[measured] Sm2S3 (cubic): melting point = 1780 °C
[measured] K2SO4: melting point = 1050 °C